Values from experiment

GaAs (acceptor, one of two levels, for Fe) | lab-measured | defect level above the valence band 380 meV
FeSi2 (β, acceptor, activation energy in Cr-doped p-type crystals, for Cr) | lab-measured | defect level above the valence band 75 meV
Si (donor-like, assuming temperature-independent capture cross section, for CdFe complex) | lab-measured | defect level above the valence band 485 meV
Ge (acceptor ionization energy, for Al) | lab-measured | defect level above the valence band 11 meV
Si (A+ state, second hole bound to neutral acceptor, approximate, for Al) | lab-measured | defect level above the valence band 2 meV
Si (acceptor, optical ionization energy, for Tl) | lab-measured | defect level above the valence band 246 meV
GaN (acceptor, for Mg) | lab-measured | defect level above the valence band 171 meV
GaN (P63mc, film, wurtzite, acceptor, optical ionization energy, for Mg, 2 K) | lab-measured | defect level above the valence band 209 meV
ZnSe (acceptor, approximate, low temperature, for N, 10 K) | lab-measured | defect level above the valence band 110 meV
GaAs (acceptor, Ga site, optical, for Be) | lab-measured | defect level above the valence band 28 meV
GaN (acceptor, approximate ionization energy, for Mg) | lab-measured | defect level above the valence band 230 meV
ZnO (film, 8.2e+17 carriers per cm³, acceptor, Sb-related, activation energy, p-type Sb-doped, 298-448 K, for Sb) | lab-measured | defect level above the valence band 158 meV
GaP (for Cr) | lab-measured | defect level above the valence band 1200 meV
GaAs (acceptor, As site; may be Sn associated with an intrinsic defect, for Sn) | lab-measured | defect level above the valence band 171 meV
GaAs (acceptor, NA = 4e16 cm-3, taking gap as 1.521 eV, for Cd, 20 K) | lab-measured | defect level above the valence band 34.5 meV
Si (listed for charge state In-, for In) | lab-measured | defect level above the valence band 155 meV
SiC (P63mc, 6H, acceptor, hexagonal site, for Al) | lab-measured | defect level above the valence band 239 meV
ZnO (deep acceptor, Zn site, large lattice relaxation, approximate, for Na) | lab-measured | defect level above the valence band 600 meV
SiC (3C, shallow acceptor, for Al) | lab-measured | defect level above the valence band 260 meV
Si (acceptor, substitutional, optical, limit of p3/2 line series, low temperature, for In) | lab-measured | defect level above the valence band 156.9 meV
SiC (F-43m, 3C, acceptor, for O) | lab-measured | defect level above the valence band 180 meV
SiC (6H, shallow acceptor, for Al) | lab-measured | defect level above the valence band 239 meV
AlN (wurtzite, acceptor, approximate, for Mg) | lab-measured | defect level above the valence band 630 meV
InSb (shallow acceptor, approximate, for Mn) | lab-measured | defect level above the valence band 9 meV
GaP (acceptor, Ga site, for Cd) | lab-measured | defect level above the valence band 94.3 meV
SiC (F-43m, 3C, acceptor, Si site, for B) | lab-measured | defect level above the valence band 350 meV
GaAs (film, HL1 hole trap, apparent activation energy, T^2 corrected, for Cr) | lab-measured | defect level above the valence band 940 meV
CdTe (acceptor on Cd site, 1s3/2 ground state, for Cu) | lab-measured | defect level above the valence band 146 meV
SiC (R3m, 15R, acceptor, second hexagonal site, for Al) | lab-measured | defect level above the valence band 221 meV
GaN (film, wurtzite, acceptor, Mg about 1e19 cm-3, from fit to 300-800 K hole population, compensation neglected, for Mg) | lab-measured | defect level above the valence band 172 meV
Si (for Ga) | lab-measured | defect level above the valence band 72 meV
CdTe (acceptor, A center, for Cd vacancy-Ga complex) | lab-measured | defect level above the valence band 131 meV